Measurements on ZnSe (F-43m, zincblende, intrinsic) yield a stacking-fault energy of 0.013 J/m².